Experimental results

## SiO2 (amorphous, film, thermal oxide grown at 1100 C)
Experimental results
density: 2.2 g/cm³

## FeSi2
Experimental results
density: 5.06 g/cm³

## SiO2 (α-tridymite (low))
Experimental results
density: 2.26 g/cm³

## Na0.92K0.04Ca0.02Al1.99Fe0.03Mg0.01Al1.06Si2.94O10(OH)2 (C2/c, paragonite 2M1, from cell volume)
Experimental results
density: 2.909 g/cm³

## InTe (I4/mcm, tetragonal)
Experimental results
density: 6.29 g/cm³

## Ca3Al2Si3O12 (garnet)
Experimental results
density: 3.595 g/cm³

## Ca3SiO5 (R3m, hatrurite, X-ray density)
Experimental results
density: 3.02 g/cm³

## Ta3B4 (orthorhombic)
Experimental results
density: 13.6 g/cm³